Values from experiment

CuCr2O4 | experimental | Curie temperature 135 K
Co0.687Ti0.313 (P63/mmc, MgNi2 type) | experimental | Curie temperature 18 K
La0.667Ca0.333Mn0.95Fe0.05O3 (Pnma, powder, orthorhombic perovskite, in 500 Oe) | experimental | Curie temperature 179 K
Tb3Al2 (metamagnetic below 10 K) | experimental | Curie temperature 190 K